Table 9. Energy gap of some solids
Material	Eg (eV)
Cr3Si	0
SiZr3	0